potassium iodide (KI)
Band gap: 6.2 eV

K10Zn4Ge4S17
Band gap: 3.34 eV